Reported measurements

When NbB2 (hexagonal) is measured, the superconducting temperature is 1.27 K.

Researchers measured Hg0.15Pb0.85 (approximate value) and found that its superconducting temperature is 6.75 K.

When URu2Si2 is measured, the superconducting temperature is 1.5 K.

When FeSe (film, onset, approximate, film only one or two monolayers thick, not bulk) is measured, the superconducting temperature is 40 K.

When Nb3Sn is measured, the superconducting temperature is 18.2 K.

When CaLaBaCu2.94Fe0.06O7 is measured, the superconducting temperature is 64 K.

Researchers measured UBe13 (polycrystal, annealed 5 days at 950 C) and found that its superconducting temperature is 0.83 K.

When NdBa1.7La0.3Cu3O7 (polycrystal, approximate) is measured, the superconducting temperature is 40 K.

When Nb3Pt (Pm-3n, polycrystal, A15, midpoint, disordered by fast neutron irradiation to 6e18 per cm2) is measured, the superconducting temperature is 6.15 K.

Researchers measured Sn0.95In0.05Te (bulk) and found that its superconducting temperature is 1.2 K.

When HoBa2Cu3O7 (approximate) is measured, the superconducting temperature is 90 K.

Researchers measured YBa2Cu3O7 (123, orthorhombic) and found that its superconducting temperature is 90 K.